composition	elastic constant C11 (experimental) [GPa]
(Fe0.08Ca0.85Mn0.07)3Al2Si3O12 (garnet)	317.7
TeO2 (paratellurite, constant electric field)	56
InAs (cubic)	84.4
SiC (hexagonal (4H, 6H), one value given for both 4H and 6H)	502
KCl (adiabatic, 4 K)	48.3
TiB2 (P6/mmm, hexagonal)	671
CsI (Pm-3m, CsCl type, adiabatic, 286 K)	24.62
Th (Fm-3m, fcc, 298 K)	75.5